| compound | Néel temperature [K], experimental |
|---|---|
| MnGeO3 (R-3, ilmenite) | 94 |
| CeAl2 | 3.9 |
| Er2O2SO4 (powder) | 1.5 |
| FePSe3 (R-3) | 115 |
| NH4MnCl3 (cubic, orthorhombically distorted below TN) | 105 |
| NdMnO3 (polycrystal) | 88 |
| TmCu2Si2 | 2.8 |
| GdSb (Fm-3m, NaCl type) | 23.4 |